Values from experiment

Experiment gives ThCl4 (I41/a, tetragonal, 298 K) a heat capacity of 120.3 J/(mol K). Experiment gives Cu (oxygen-free high-conductivity) a heat capacity of 24.5 J/(mol K). Experiments find that (NH4)3Al5(PO4)8H6(H2O)18 (ammonium taranakite, 298 K) has a heat capacity of 1592 J/(mol K). Experiments find that KMg3AlSi3O10F2 (fluorphlogopite mica) has a heat capacity of 360 J/(mol K). Experiment gives EuCl3(H2O)6 (298.15 K) a heat capacity of 366.9 J/(mol K). Experiment gives Pu (α, 293 K) a heat capacity of 32 J/(mol K). Experiments find that Mn (α-Mn, 300 K) has a heat capacity of 26.4 J/(mol K). Experiment gives CuSO4 (Pnma, chalcocyanite, 298.15 K) a heat capacity of 98.8 J/(mol K). Experiment gives PbS (Fm-3m, galena, 298 K) a heat capacity of 49.5 J/(mol K). Experiments find that P (white, 293 K) has a heat capacity of 23 J/(mol K). Experiment gives Sm2O3 (293 K) a heat capacity of 118 J/(mol K). Experiment gives Cu (calorimeter cylinder, used between about 0 and 80 C) a heat capacity of 24.68 J/(mol K). Experiment gives Zn (mean over 0 to 100 C, 273 to 373 K) a heat capacity of 25.5 J/(mol K). Experiment gives KMnO4 (Pnma, orthorhombic, H0_2, 298 K) a heat capacity of 119.2 J/(mol K). Experiment gives Na2SO4(H2O)10 (solid) a heat capacity of 622 J/(mol K). Experiment gives C (graphite, mean over temperature range, 273 to 373 K) a heat capacity of 9.347 J/(mol K). Experiments find that Ag2O (298 K) has a heat capacity of 65.86 J/(mol K). Experiment gives C (diamond, natural, 298 K) a heat capacity of 6.25 J/(mol K). Experiment gives SiO2 (quartz, 293 K) a heat capacity of 47.1 J/(mol K). Experiment gives AgBr (298 K) a heat capacity of 52.38 J/(mol K). Experiments find that U4O9 (phase stable below 348 K, 298.15 K) has a heat capacity of 293.4 J/(mol K). Experiment gives Na2SO4(H2O)10 a heat capacity of 574 J/(mol K). Experiment gives Ge (298 K) a heat capacity of 23.4 J/(mol K). Experiment gives KSCN (298 K) a heat capacity of 88.53 J/(mol K).